Values from experiment

Task: give the experimental result for B4C (whisker, 293 to 1273 K).
Answer: linear thermal expansion coefficient 4.5 10⁻⁶/K

Task: give the experimental result for Sr3B2SiO8 (powder, along c, 298 K).
Answer: linear thermal expansion coefficient 13.9 10⁻⁶/K

Task: give the experimental result for Mg2Al4Si4.55Ge0.45O18 (hexagonal cordierite (indialite structure), along c, 298 to 1083 K).
Answer: linear thermal expansion coefficient -0.3 10⁻⁶/K

Q: What linear thermal expansion coefficient has been measured for Ni (1073 K)?
A: 19.03 10⁻⁶/K.

Q: What linear thermal expansion coefficient has been measured for Mn (82 to 273 K)?
A: 15.95 10⁻⁶/K.

Task: give the experimental result for SiC (ceramic, α).
Answer: linear thermal expansion coefficient 5.1 10⁻⁶/K

Q: What linear thermal expansion coefficient has been measured for MgO (periclase, mean up to 600 C)?
A: 13 10⁻⁶/K.

Q: What linear thermal expansion coefficient has been measured for ZrB2 (along c, 300 to 1000 K)?
A: 6.78 10⁻⁶/K.

Q: What linear thermal expansion coefficient has been measured for SiO2 (amorphous, fused quartz, 273 to 303 K)?
A: 0.42 10⁻⁶/K.

Task: give the experimental result for Na4Zr2Si3O12 (NaSICON, along c, 298 to 1263 K).
Answer: linear thermal expansion coefficient 29.17 10⁻⁶/K

Task: give the experimental result for Co3O4 (spinel, listed for 800 °C).
Answer: linear thermal expansion coefficient 9.3 10⁻⁶/K

Task: give the experimental result for SiO2 (amorphous, 273 to 293 K).
Answer: linear thermal expansion coefficient 0.43 10⁻⁶/K